Values from experiment

PbGe4O9 (otjisumeite) was studied experimentally, and its unit cell equals a = 6.945 Å, b = 6.958 Å, c = 9.279 Å.
As measured, CaBr2(H2O)6 (J1_3 type) is found to have a unit cell of c = 3.98 Å.
TlBr (cubic) was studied experimentally, and its unit cell equals a = 3.99 Å.
ThSe2 (PbCl2 type) was studied experimentally, and its unit cell equals a = 4.435 Å, b = 7.629 Å, c = 9.085 Å.
ZnFe2O4 (Fd-3m, powder, spinel, furnace reacted at 800 C, slightly off stoichiometry, about 5% unreacted oxides, 298 K) was studied experimentally, and its unit cell equals a = 8.44 Å.
As measured, Cu12Sb4S13 (I-43m, tetrahedrite, 298 K) is found to have a unit cell of a = 10.327 Å.
Pb2SiS4 (monoclinic) was studied experimentally, and its unit cell equals a = 6.5 Å.
CrRe (P42/mnm, sigma) was studied experimentally, and its unit cell equals a = 9.2 Å, c = 4.78 Å.
As measured, Ni3N (P6322) is found to have a unit cell of a = 4.63 Å, c = 4.31 Å.
As measured, VC0.875 (298 K) is found to have a unit cell of a = 4.165 Å.
As measured, YFe10Cr2 (I4/mmm, ThMn12 type) is found to have a unit cell of a = 8.463 Å, c = 4.756 Å.
As measured, Ag0.33V2O5 (β) is found to have a unit cell of a = 15.39 Å, b = 3.61 Å, c = 10.07 Å.
K7.4Ge45 (Pm-3n, powder, clathrate, Kr8(H2O)46 type) was studied experimentally, and its unit cell equals a = 10.66 Å.
As measured, CaFeAlSiO6 (esseneite, 298 K) is found to have a unit cell of a = 9.79 Å, b = 8.82 Å, c = 5.37 Å.
As measured, WC (hexagonal) is found to have a unit cell of c = 2.838 Å.
As measured, Rb2Cr2O7 (monoclinic) is found to have a unit cell of a = 13.62 Å, b = 7.62 Å, c = 7.67 Å.